formula	heat capacity (experimental) [J/(mol K)]
Ca (mean over temperature range, 274 to 373 K)	25
Pb	26.89